Cu2O (cuprite) | experimental | formation enthalpy -170 kJ/mol
Fe4N | experimental | formation enthalpy -10.46 kJ/mol
AlI3 (298 K) | experimental | formation enthalpy -314.5 kJ/mol
TiSi (298 K) | experimental | formation enthalpy -164.6 kJ/mol
Sr(ClO4)2(H2O)4 (298 K) | experimental | formation enthalpy -1962.3 kJ/mol
Fe0.95O (wustite, 298 K) | experimental | formation enthalpy -264 kJ/mol
CaF2 (298.15 K) | experimental | formation enthalpy -1226 kJ/mol
SrSe (third-law evaluation, uncertainty 65 kJ/mol, 298.15 K) | experimental | formation enthalpy -415.8 kJ/mol